Measured properties

ZnGa2Te4 (defect chalcopyrite, structure assignment marked uncertain) | experimental | density 5.67 g/cm³
Ca (Fm-3m, ccp, 291 K) | experimental | density 1.507 g/cm³
FeS0.9 (mackinawite) | experimental | density 4.1 g/cm³
Mg3Al2Si3O12 (Ia-3d, pyrope, garnet, specific gravity of mineral) | experimental | density 3.58 g/cm³
Bi (solid at melting point, 544 K) | experimental | density 9.67 g/cm³
CaAl2Si2O8 (anorthite, natural, An95.4, initial sample density) | experimental | density 2.756 g/cm³
K2CoF4 (tetragonal) | experimental | density 3.22 g/cm³
GeS2 (orthorhombic, 298 K) | experimental | density 3.01 g/cm³
CaCd0.5Re0.5O3 (perovskite, from unit-cell volume) | experimental | density 6.062 g/cm³
PbBr2 | experimental | density 6.68 g/cm³
AgCl | experimental | density 5.59 g/cm³
NaBePO4 (beryllonite, specific gravity of mineral) | experimental | density 2.84 g/cm³
NaCl (theoretical density) | experimental | density 2.16 g/cm³
CsErSiS4 (X-ray density, orthorhombic) | experimental | density 4.085 g/cm³
NaAlSi2O6 (jadeite, specific gravity, approximate) | experimental | density 3.34 g/cm³
NaCu2(OH)(SO4)2(H2O) (natrochalcite) | experimental | density 3.48 g/cm³
PbWO4 | experimental | density 8.24 g/cm³
Be3Al2Si6O18 (P6/mcc, beryl (emerald), Cr-doped, hydrothermal synthetic (Guilin), contains channel water and Cl) | experimental | density 2.7 g/cm³
Nd(IO3)3 (calculated X-ray density) | experimental | density 5.44 g/cm³
AlPO4 (printed as specific gravity) | experimental | density 2.57 g/cm³
RbCN (cubic, 298 K) | experimental | density 2.3 g/cm³
Pd0.1Rh0.9Te2 (Pa-3, polycrystal, pyrite, X-ray density from lattice parameter) | experimental | density 8.82 g/cm³
Cd0.9Zn0.1Te | experimental | density 5.8 g/cm³
ZnS (F-43m, sphalerite, specific gravity, natural mineral) | experimental | density 4.09 g/cm³